Values from experiment

Experiments find that LiCo0.5Mn0.5O2 (LiFeO2 structure) has a unit cell of a = 4.15 Å. Experiment gives Y2O2Bi (I4/mmm, polycrystal, ThCr2Si2 type, as-synthesized sample A) a unit cell of a = 3.873 Å, c = 13.25 Å. Experiment gives Cs2TlVF6 (Fm-3m, cubic elpasolite) a unit cell of a = 9.233 Å. Experiments find that Zn43Sb57 (δ, orthorhombically distorted simple hexagonal, quenched high-pressure phase, at 1 atm, 100 K) has a unit cell of a = 2.82 Å, b = 3.25 Å, c = 5.06 Å.